{"formula": "GdRh (Pm-3m, CsCl type)", "source": "measured", "unit cell": "a = 3.443 Å"}
{"formula": "Tl2Ba2CuO6 (Tl-2201, self-flux grown, nominal oxygen content)", "source": "measured", "unit cell": "c = 23.2 Å"}
{"formula": "Cr7S8 (P-3m1, trigonal)", "source": "measured", "unit cell": "a = 3.46 Å, c = 5.762 Å"}
{"formula": "Ag2S (monoclinic)", "source": "measured", "unit cell": "a = 4.2 Å, b = 6.93 Å, c = 9.5 Å"}
{"formula": "Ga0.62Pd3Sb0.38 (tetragonal)", "source": "measured", "unit cell": "a = 5.504 Å, c = 7.999 Å"}
{"formula": "MnO(OH) (feitknechtite (β), tetragonal)", "source": "measured", "unit cell": "c = 4.62 Å"}
{"formula": "CaMg2Al4SiO10(OH)2 (clintonite-1M, 298 K)", "source": "measured", "unit cell": "a = 5.2 Å, b = 9.01 Å, c = 9.81 Å"}
{"formula": "CdP2 (ZnP2 type)", "source": "measured", "unit cell": "a = 5.29 Å, c = 19.74 Å"}
{"formula": "MgBr2 (P-3m1, CdI2 type)", "source": "measured", "unit cell": "c = 6.296 Å"}
{"formula": "Ti (Im-3m, bcc (W type), phase stable above 882 C)", "source": "measured", "unit cell": "a = 3.307 Å"}
{"formula": "Th2Ag(PO4)3", "source": "measured", "unit cell": "a = 17.385 Å, b = 6.815 Å, c = 8.148 Å"}
{"formula": "Tl2PbGeS4 (monoclinic)", "source": "measured", "unit cell": "c = 10.502 Å"}
{"formula": "Hf2ReIr (Pm-3m, CsCl type)", "source": "measured", "unit cell": "a = 3.259 Å"}
{"formula": "MnTe0.65Se0.35 (P63/mmc, NiAs type)", "source": "measured", "unit cell": "a = 4.06 Å, c = 6.64 Å"}
{"formula": "BaAl0.8Fe11.2O19 (ceramic, M-type hexaferrite, sintered with 3 wt% Bi2O3)", "source": "measured", "unit cell": "a = 5.877 Å, c = 23.134 Å"}
{"formula": "CsEu(SO4)2(H2O)4", "source": "measured", "unit cell": "a = 6.554 Å, b = 19.064 Å, c = 8.827 Å"}
{"formula": "YSi2 (β)", "source": "measured", "unit cell": "a = 4.04 Å"}
{"formula": "CaNi5 (P6/mmm, CaCu5 type, standard hexagonal setting; source lists sixfold axis as a)", "source": "measured", "unit cell": "a = 4.955 Å, c = 3.941 Å"}
{"formula": "Y2Co12.4Si1.6B", "source": "measured", "unit cell": "a = 8.576 Å, c = 11.623 Å"}
{"formula": "(NH4)4PaF8", "source": "measured", "unit cell": "a = 13.18 Å, b = 6.71 Å, c = 13.22 Å"}
{"formula": "Ba2Ge2Te5 (orthorhombic)", "source": "measured", "unit cell": "c = 9.944 Å"}
{"formula": "Mo0.05Si0.25V0.70 (Pm-3n, A15)", "source": "measured", "unit cell": "a = 4.736 Å"}
{"formula": "In (I4/mmm, A6, 293 K)", "source": "measured", "unit cell": "a = 3.251 Å, c = 4.947 Å"}
{"formula": "NH4NO3 (III, orthorhombic, form stable 32-84 C, Pbnm setting)", "source": "measured", "unit cell": "a = 7.18 Å, b = 7.71 Å, c = 5.83 Å"}
{"formula": "NaFeO2 (powder, β, 298 K)", "source": "measured", "unit cell": "a = 5.675 Å, b = 5.386 Å, c = 7.144 Å"}
{"formula": "In53Pd33Y14 (Im-3, 1/1 approximant, Tsai-type)", "source": "measured", "unit cell": "a = 15.04 Å"}
{"formula": "ZrS2 (P-3m1)", "source": "measured", "unit cell": "a = 3.667 Å"}
{"formula": "S2N2", "source": "measured", "unit cell": "a = 4.485 Å, b = 3.767 Å, c = 8.452 Å"}
{"formula": "CuDy3SnS7 (hexagonal)", "source": "measured", "unit cell": "a = 9.702 Å"}
{"formula": "NpF6 (orthorhombic)", "source": "measured", "unit cell": "a = 9.92 Å, b = 8.99 Å, c = 5.22 Å"}
{"formula": "CrB (tetragonal)", "source": "measured", "unit cell": "a = 2.94 Å, c = 15.72 Å"}
{"formula": "Cu2MnAl (Fm-3m, L2_1)", "source": "measured", "unit cell": "a = 5.9 Å"}